Measured properties

- Tl0.75Pb0.25Sr2Y0.75Ca0.25Cu2O7: unit cell (measured) a = 3.83 Å, c = 12.04 Å
- ZnTiO3 (R-3, ilmenite): unit cell (measured) a = 5.08 Å, c = 13.93 Å
- AgCd (Pm-3m, β', B2, phase below 210 °C): unit cell (measured) a = 3.33 Å
- NaAlSi3O8 (albite, synthetic, grown at 925 C): unit cell (measured) a = 8.16 Å, b = 12.87 Å, c = 7.11 Å
- W (Im-3m, bcc): unit cell (measured) a = 3.16 Å
- TbS (Fm-3m, NaCl type, 298 K): unit cell (measured) a = 5.52 Å
- Cs3Ta5O14 (orthorhombic): unit cell (measured) c = 7.39 Å
- K0.8Na0.2AlSi3O8 (powder, high-temperature monoclinic alkali feldspar, synthetic): unit cell (measured) a = 8.54 Å, b = 13.03 Å, c = 7.17 Å